Reported measurements

| compound | thermal conductivity [W/(m K)], lab-measured |
|---|---|
| Pb3Bi2S6 (lillianite, lattice part, 800 K) | 0.6 |
| Al2O3 (ceramic, pressureless sintered) | 21 |
| MgSiO3 (ceramic, 3.2% porosity, 800 K) | 3.5 |
| Ag (293 K) | 410 |
| Mo2N (293 K) | 18 |
| W (1873 K) | 105 |
| Bi (commercially pure, 293 K) | 9 |
| Sn (β, 333.15 K) | 62 |
| ZrSiO4 (I41/amd, zircon, natural mineral, along c, 422 K) | 4.1 |
| Mg (293 K) | 152 |
| TiC (1273 K) | 38 |
| Mo (solid) | 137 |